Experimental results

- W7Re13B: superconducting temperature (experimental) 7.1 K
- BiCo: superconducting temperature (experimental) 0.49 K
- Rh: superconducting temperature (experimental) 0.00037 K
- CeCu2Si2: superconducting temperature (experimental) 0.64 K